Researchers measured AgBr (acceptor, for Ag vacancy) and found that its defect level above the valence band is 0.1 eV.
When Cs3Sb (Fm-3m, film, DO3, acceptor, approximate, for excess Sb) is measured, the defect level above the valence band is 0.5 eV.
When Ge (acceptor level, hole trap, substitutional-interstitial Cu pair, for Cu_s-Cu_i pair) is measured, the defect level above the valence band is 0.09 eV.
Researchers measured Ge (acceptor, for Pt) and found that its defect level above the valence band is 0.2 eV.